Measured properties

- KCl (for K, 800 to 950 K): diffusion prefactor D0 (measured) 137 cm²/s
- Ti (polycrystal, β, lower-energy term of two, for Fe, 1173 to 1873 K): diffusion prefactor D0 (measured) 0.0078 cm²/s
- Au0.51Zn0.49 (β', for Au, 701 to 923 K): diffusion prefactor D0 (measured) 0.19 cm²/s
- ZnSb (for Sb, 588 to 673 K): diffusion prefactor D0 (measured) 4e-11 cm²/s
- Pb (for Bi): diffusion prefactor D0 (measured) 0.0077 cm²/s
- Sn (I41/amd, β, for Sn, along c, 433 to 499 K): diffusion prefactor D0 (measured) 7.7 cm²/s
- CdS (fast component, for Ag, 573 to 773 K): diffusion prefactor D0 (measured) 0.24 cm²/s
- Mo (polycrystal, for Mo, 2123 to 2623 K): diffusion prefactor D0 (measured) 0.5 cm²/s
- Ni0.53Sb0.47 (γ, for Ni, in the basal plane, 860 to 1373 K): diffusion prefactor D0 (measured) 0.095 cm²/s
- Ag (low-temperature term of two-exponential fit, for Ag, 594 to 1228 K): diffusion prefactor D0 (measured) 0.046 cm²/s
- GaAs (donor dopant, for S): diffusion prefactor D0 (measured) 4000 cm²/s
- Cu (for Co, 974 to 1350 K): diffusion prefactor D0 (measured) 1.93 cm²/s
- Zr0.968Nb0.032 (for Nb, 1173 to 1473 K): diffusion prefactor D0 (measured) 9.75e-05 cm²/s
- CoO (Fm-3m, rock salt, cobalt-deficient, in 1 atm O2, for Co, 1073 to 1623 K): diffusion prefactor D0 (measured) 0.00215 cm²/s
- Fe (Im-3m, α, for C, 473 to 1073 K): diffusion prefactor D0 (measured) 0.04 cm²/s
- Hf (α, for N, 823 to 1173 K): diffusion prefactor D0 (measured) 0.024 cm²/s
- Li (polycrystal, for Zn, 330 to 446 K): diffusion prefactor D0 (measured) 0.57 cm²/s
- AuAg (tracer self-diffusion in alloy of approximately 1:1 composition, for Au): diffusion prefactor D0 (measured) 0.12 cm²/s
- Fe0.882Ni0.118 (for Fe, 1273 to 1473 K): diffusion prefactor D0 (measured) 1.21 cm²/s
- Ge (for Ga, 973 to 1173 K): diffusion prefactor D0 (measured) 40 cm²/s
- Ti0.869Fe0.131 (for Nb, 1173 to 1373 K): diffusion prefactor D0 (measured) 9.9 cm²/s
- Fe2O3 (R-3c, α, hematite, corundum, fixed oxygen pressure, for O, 1423 to 1523 K): diffusion prefactor D0 (measured) 1e+11 cm²/s
- AgCl (for Mn, 349 to 593 K): diffusion prefactor D0 (measured) 1.8e-05 cm²/s
- SiO2 (amorphous, film, second of two listed data sets, for Au): diffusion prefactor D0 (measured) 1.52e-07 cm²/s